Values from experiment

| compound | formation enthalpy [kJ/mol], lab-measured |
|---|---|
| ZnSe (298 K) | -163.2 |
| PBr5 (Pbcm, orthorhombic, 298 K) | -276 |
| Rb2MoO4 | -1493.7 |
| FeS (α, 298 K) | -95.35 |